Experimental results

MgAl2O4 (Fd-3m, spinel, 298 K) | measured | formation enthalpy -552.8 kcal/mol
La(IO3)3 (298 K) | measured | formation enthalpy -334 kcal/mol